InN (F-43m, zincblende, 300 K) by measurement -> zone-centre TO phonon 457 cm⁻¹
BaF2 (approximate, from reflectivity edge of substrate, 4.2 K) by measurement -> zone-centre TO phonon 190 cm⁻¹
CaF2 (Fm-3m, fluorite) by measurement -> zone-centre TO phonon 259 cm⁻¹
CuBr (40 K) by measurement -> zone-centre TO phonon 135 cm⁻¹